Measured properties

compound, source, interstitial migration energy [eV]
"AgCl (defect interactions neglected in analysis, for Ag)", experimental, 0.15